Reported measurements

Rh (Fm-3m, film, fcc, electrodeposited) | measured | Vickers hardness 800 kgf/mm²
Cr7C3 (50 g load) | measured | Vickers hardness 1340 kgf/mm²
Pt0.960Mo0.040 (2 wt% solute, solution-treated and water-quenched) | measured | Vickers hardness 130 kgf/mm²
Mo (polycrystal, rolled and annealed sintered plate, slightly porous, density 10.04 g/cm3) | measured | Vickers hardness 181 kgf/mm²
Nb (298 K) | measured | Vickers hardness 64 kgf/mm²
La50Al35Ni15 (amorphous, bulk metallic glass) | measured | Vickers hardness 290 kgf/mm²
Bi2Se2Te (skippenite, average, 25 g load, natural sample) | measured | Vickers hardness 63 kgf/mm²
CdGeP2 (chalcopyrite, microhardness, load 0.2-0.5 N) | measured | Vickers hardness 680 kgf/mm²
Mo2C (approximate) | measured | Vickers hardness 1570 kgf/mm²
Pt0.928V0.072 (2 wt% solute, solution-treated and water-quenched) | measured | Vickers hardness 159 kgf/mm²
B4C (rhombohedral, load 50-1000 g) | measured | Vickers hardness 3700 kgf/mm²
CuAlFeNiCrMnMo0.5 (ordered bcc) | measured | Vickers hardness 628 kgf/mm²
Re (99.9% pure) | measured | Vickers hardness 280 kgf/mm²
PuGe3 (Pm-3m, AuCu3 type) | measured | Vickers hardness 335 kgf/mm²
NiTeSe (kitkaite, natural mineral, subscript 2 load) | measured | Vickers hardness 110 kgf/mm²
CrB2 (hexagonal) | measured | Vickers hardness 2250 kgf/mm²
Ti29.5Al10.3Zr1.4Nb9.4N49.4 (Fm-3m, film, NaCl type, arc ion plated on WC-8%Co, -150 V bias) | measured | Vickers hardness 3360 kgf/mm²
TiN (film, typical PVD coating) | measured | Vickers hardness 2300 kgf/mm²
Al2Cu (body-centred tetragonal, HV0.01) | measured | Vickers hardness 632 kgf/mm²
Ta0.995W0.005 (polycrystal, HV1, strip annealed 1150 °C 35 min) | measured | Vickers hardness 107 kgf/mm²
As8S9 (C2/c, alacranite, 20 g load) | measured | Vickers hardness 69 kgf/mm²
FeAs2 (lollingite, parallel to elongation) | measured | Vickers hardness 825 kgf/mm²
Lu (hcp, 10 kg load) | measured | Vickers hardness 44 kgf/mm²
Tb (hcp, 10 kg load) | measured | Vickers hardness 38 kgf/mm²